Researchers measured Li3Mg3B2N5 (tetragonal) and found that its unit cell is a = 8.499 Å, c = 8.896 Å.

When Cu2NiGeS4 (orthorhombic) is measured, the unit cell is b = 5.263 Å.

Researchers measured La2Ga0.33SbS5 (tetragonal) and found that its unit cell is a = 7.519 Å, c = 13.413 Å.

When V0.49N0.51 (Fm-3m, NaCl type, 51.0 at.% N) is measured, the unit cell is a = 4.113 Å.

When Cd2SnO4 (Fd-3m, film, inverse spinel, sputtered polycrystalline film) is measured, the unit cell is a = 9.172 Å.

When U (α (A20), 298 K) is measured, the unit cell is a = 2.858 Å, b = 5.877 Å, c = 4.945 Å.

Researchers measured SrBi2Ta1.85W0.15O9 (ceramic, sintered at 1150 C) and found that its unit cell is a = 5.5 Å, b = 5.481 Å, c = 25.016 Å.

Researchers measured Cu2FeSnSe4 (tetragonal) and found that its unit cell is c = 11.271 Å.

Researchers measured Tb2Ni3Al7 (hexagonal) and found that its unit cell is a = 17.86 Å, c = 4.015 Å.

When Bi2Sr2CaCu2O8 (orthorhombic, unspecified oxygen excess) is measured, the unit cell is b = 5.415 Å.

Researchers measured Zn(ClO4)2(H2O)6 (orthorhombic) and found that its unit cell is a = 7.76 Å, b = 13.44 Å, c = 5.2 Å.

When Cr3O4 (tetragonal) is measured, the unit cell is c = 7.55 Å.

When PbCO3 (cerussite) is measured, the unit cell is a = 5.18 Å, b = 8.492 Å, c = 6.134 Å.

When Tl0.5Pb0.5Sr2Ca2Cu3O9 (tetragonal) is measured, the unit cell is a = 3.815 Å, c = 15.28 Å.

Researchers measured SrTiO3 (cP5) and found that its unit cell is a = 3.91 Å.

When Ta2O5 (α, tetragonal) is measured, the unit cell is a = 3.8 Å, c = 35.67 Å.

When Ni10P3Sn5 (T3, Ni10P3Sn5 type, triclinic) is measured, the unit cell is b = 8.424 Å.

When LuBa2Cu3O7 (orthorhombic 123) is measured, the unit cell is a = 3.835 Å.

Researchers measured Al3Mn (orthorhombic) and found that its unit cell is b = 12.56 Å.

Researchers measured Pb(Ni0.3333Sb0.6667)0.07(Zr0.52Ti0.48)0.93O3 (powder, tetragonal perovskite, calcined powder, coexisting rhombohedral phase) and found that its unit cell is a = 4.039 Å, c = 4.098 Å.

When Fe3Th (PuNi3 type) is measured, the unit cell is c = 25.2 Å.

Researchers measured VO2 (monoclinic) and found that its unit cell is a = 5.346 Å, b = 4.518 Å, c = 5.739 Å.

When Mg6Fe2(OH)16CO3(H2O)4 (pyroaurite, rhombohedral, a and c both doubled relative to observed cell) is measured, the unit cell is a = 6.19 Å, c = 46.54 Å.

When Ti3Cu2AlN0.8 (η-type cubic) is measured, the unit cell is a = 11.339 Å.

Researchers measured NaCl and found that its unit cell is a = 5.6 Å.

Researchers measured InLa3Ge0.5S7 (hexagonal) and found that its unit cell is a = 10.279 Å, c = 5.93 Å.

Researchers measured CrO2.14 (P42/mnm, rutile) and found that its unit cell is a = 4.423 Å, c = 2.917 Å.

Researchers measured TiSi2 (film, C54) and found that its unit cell is a = 8.25 Å, b = 4.783 Å, c = 8.54 Å.

When V2C (hcp (L'3 type), carbon-rich limit, 33.3 at.% C) is measured, the unit cell is a = 2.906 Å.

Researchers measured Bi0.5K0.5TiO3 (tetragonal, 298 K) and found that its unit cell is a = 3.913 Å, c = 3.993 Å.

Researchers measured YFe2 (Fd-3m, powder, Laves phase) and found that its unit cell is a = 7.357 Å.

Researchers measured Mn3Zn0.93N (polycrystal, antiperovskite, antiferromagnetic M_NTE phase, cubic subcell, 90 K) and found that its unit cell is a = 3.909 Å.